Reported measurements

- Mg1.826Fe0.162SiO4 (olivine, 298 K): elastic constant C44 (experimental) 64 GPa